Reported measurements

[measured] KI (from single-crystal elastic constants, 298 K): bulk modulus = 11.7 GPa
[measured] BaF2 (Fm-3m, fluorite, from stiffness constants): bulk modulus = 56.9 GPa
[measured] Fe60Ni20B20 (amorphous, derived from measured elastic constants, 298 K): bulk modulus = 206 GPa
[measured] Mg0.8Fe0.2O (Fm-3m, rock-salt, isothermal, second-order Birch-Murnaghan fit, 300 K): bulk modulus = 158 GPa
[measured] TlBr (from single-crystal elastic constants, 298 K): bulk modulus = 22.3 GPa
[measured] MnO (Fm-3m, manganosite, adiabatic, 298 K): bulk modulus = 152.1 GPa
[measured] PbS (Fm-3m, galena, adiabatic, 298 K): bulk modulus = 58.6 GPa
[measured] SiO2 (quartz, 298 K): bulk modulus = 39 GPa